{"formula": "PbZr0.45Ti0.55O3 (ceramic)", "source": "measured", "density [g/cm³]": 7.6}
{"formula": "W (given as specific gravity)", "source": "measured", "density [g/cm³]": 19.1}
{"formula": "Rb3B3O4(OH)4(H2O)2 (Pna21, calculated from X-ray cell)", "source": "measured", "density [g/cm³]": 2.97}
{"formula": "SiO2 (high tridymite (hexagonal), high-temperature phase, stable 870-1470 C)", "source": "measured", "density [g/cm³]": 2.228}
{"formula": "Cr (cubic)", "source": "measured", "density [g/cm³]": 7.1}
{"formula": "Tb3Ga5O12 (garnet)", "source": "measured", "density [g/cm³]": 7.13}
{"formula": "Mg2Si2O6 (enstatite (orthorhombic))", "source": "measured", "density [g/cm³]": 3.21}
{"formula": "Cr3C2 (Pnma, D5_10, calculated from X-ray cell)", "source": "measured", "density [g/cm³]": 6.659}
{"formula": "Ti2AlN (H phase, from X-ray lattice parameters)", "source": "measured", "density [g/cm³]": 4.3}
{"formula": "HgCl2 (298 K)", "source": "measured", "density [g/cm³]": 5.4}
{"formula": "AlPO4 (berlinite)", "source": "measured", "density [g/cm³]": 2.57}
{"formula": "Cu5FeS4 (metastable bornite, cubic, natural mineral, 298 K)", "source": "measured", "density [g/cm³]": 5.09}
{"formula": "Co", "source": "measured", "density [g/cm³]": 8.74}
{"formula": "ZrSiO4 (metamict zircon, low zircon, heavily radiation-damaged)", "source": "measured", "density [g/cm³]": 3.95}
{"formula": "Ce2(SO4)3(H2O)5 (monoclinic)", "source": "measured", "density [g/cm³]": 3.202}
{"formula": "Na2CO3(H2O)10 (natron)", "source": "measured", "density [g/cm³]": 1.5}
{"formula": "PbU4O13(H2O)4 (fourmarierite)", "source": "measured", "density [g/cm³]": 5.74}
{"formula": "Mn(NH4)2(SO4)2(H2O)6 (298 K)", "source": "measured", "density [g/cm³]": 1.83}
{"formula": "CaSO4 (powder, specific gravity of commercial filler)", "source": "measured", "density [g/cm³]": 2.96}
{"formula": "AgNO3 (298 K)", "source": "measured", "density [g/cm³]": 4.4}
{"formula": "Ta (casting)", "source": "measured", "density [g/cm³]": 16.6}
{"formula": "ZnS (F-43m, sphalerite, at STP)", "source": "measured", "density [g/cm³]": 4.088}
{"formula": "Mg3Al2(SiO4)3 (Ia-3d, pyrope, synthetic)", "source": "measured", "density [g/cm³]": 3.56}
{"formula": "BeI2 (printed as specific gravity)", "source": "measured", "density [g/cm³]": 4.33}